Laboratory data

composition	density (experimental) [g/cm³]
LiNbO3 (R3c, congruent composition)	4.65
NiAl1.008	5.91
NH4Cl (sal ammoniac, given as specific gravity)	1.53
Al (cubic)	2.695